Measured properties

composition, source, superconducting temperature [K]
Sn (β), experimental, 3.7
URu2Si2, experimental, 1.4
"Mo (Im-3m, bcc)", experimental, 0.92
"YBa2Cu3O6.9 (ceramic, onset, slow-cooled sample)", experimental, 93
"Ta0.335Nb0.335Hf0.11Zr0.11Ti0.11 (bcc, zero resistance)", experimental, 8
Al (EPT-76 temperature scale), experimental, 1.2
Mo0.66Re0.34, experimental, 12
"YBa2Cu3O7 (film, onset, 700 nm MOCVD film on buffered NiW tape)", experimental, 90
"Ti0.815Cr0.185 (β, as-quenched)", experimental, 4.4
Nb0.335V0.335Hf0.11Zr0.11Ti0.11 (bcc), experimental, 7.2
Tc0.956Cr0.044 (hcp), experimental, 6.6
"YBa2Cu3O7 (film, quasi-epitaxial c-axis film, 100-500 nm thick)", experimental, 90
"La (Fm-3m, β, face-centered cubic)", experimental, 5.8
"C8CsBi0.55 (β, stage 2)", experimental, 2.7
MgCNi3 (cubic perovskite), experimental, 8
"HgBa2CuO4 (maximum Tc, with excess oxygen x)", experimental, 95
"SrFe2As1.3P0.7 (I4/mmm, ThCr2Si2 type)", experimental, 33
Pd2.8Se, experimental, 2.3
Nb3Al, experimental, 19
Sn1.2Mo6S8 (Chevrel phase), experimental, 13
"Nb3Ge (Pm-3n, A15, midpoint, neutron irradiated to 3.4e19 n/cm2, disordered)", experimental, 4.2
"Hg0.7Pb0.3Ba2Ca2Cu3O8 (polycrystal, (Hg,Pb)-1223, oxygen excess delta not specified; about 60% superconducting volume fraction)", experimental, 132
Be22Tc (cubic), experimental, 5.2
"Ti0.75Ta0.25 (Im-3m, β (bcc))", experimental, 6